KHF2 (hydrogen-bond donor-acceptor distance, for F-F) by measurement -> bond length 2.26 Å
Si (Fd-3m, diamond, for Si-Si) by measurement -> bond length 2.36 Å
CsGaS2 (C2/c, RbFeS2 type, for Ga-S) by measurement -> bond length 2.27 Å
Ca3Cr2Si3O12 (Ia-3d, garnet, X site, longer of two sets of four, for Ca-O) by measurement -> bond length 2.499 Å
Er2Si2O7 (RE Di D, mean over SiO4 tetrahedron, for Si-O) by measurement -> bond length 1.62 Å
Ta3B4 (along double B chain, for B-B) by measurement -> bond length 1.85 Å
ReOCl4 (terminal Re=O, for Re-O) by measurement -> bond length 1.63 Å
NiTe (P63/mmc, NiAs type, for Ni-Ni) by measurement -> bond length 2.66 Å